ThAl3 has no bandgap: it is a metal.

YbCuAl is a metallic conductor, and has no bandgap.